Researchers measured Na2Cu(SO4)2(H2O)2 (kröhnkite) and found that its unit cell is a = 5.78 Å, b = 12.62 Å, c = 5.46 Å. Researchers measured Ti5Si3 (P63/mcm, Mn5Si3 type) and found that its unit cell is c = 5.14 Å. Researchers measured Pt5Al21 (I-43m, gamma-brass type) and found that its unit cell is a = 19.23 Å. When Na2SO4(H2O)10 (mirabilite) is measured, the unit cell is a = 12.82 Å, b = 10.35 Å. Researchers measured CrI2 and found that its unit cell is a = 3.9 Å, b = 7.57 Å, c = 13.54 Å. Researchers measured CeCo4B (P6/mmm, CeCo4B type, 298 K) and found that its unit cell is c = 6.94 Å. When USi (FeB type) is measured, the unit cell is b = 7.67 Å, c = 3.91 Å. Researchers measured Bi12FeTi7NbO36 and found that its unit cell is a = 5.42 Å, b = 5.45 Å, c = 32.92 Å.